{"formula": "TiNiSn (polycrystal, half-Heusler)", "source": "experimental", "Young's modulus [GPa]": 171.6}